Laboratory data

Experiments find that Pt (for N2) has a heat of adsorption of 0.1466 eV.